Values from experiment

composition, source, melting point [K]
Al2Te3, experimental, 1168
"Rn (triple point, 70 kPa)", experimental, 202
LaP5O14 (congruent), experimental, 1368
"GaAs (F-43m, sphalerite, congruent)", experimental, 1510
K (bcc), experimental, 337
MoC (approximate), experimental, 2961
Rb (bcc), experimental, 312.64
Cs (marked variable), experimental, 302
"Nb3Al (Pm-3n, A15)", experimental, 2333
CsCl, experimental, 915
YF3 (I), experimental, 1420
"SeO2 (under own vapour pressure, about 9 bar)", experimental, 662.5
Ti4O7 (probably incongruent), experimental, 1950
Se (I), experimental, 494
Na2CO3(H2O)10 (stable crystal form), experimental, 305
LiInSe2, experimental, 1188
"CeO2 (Fm-3m, fluorite)", experimental, 2670
DyBr3, experimental, 1152
"Ti (polycrystal, commercially pure, annealed)", experimental, 1944
NiS (β), experimental, 1253
MnI2 (CdI2 type), experimental, 911
BeO (marked uncertain), experimental, 2823
TaC, experimental, 4100
H3PO3, experimental, 343.3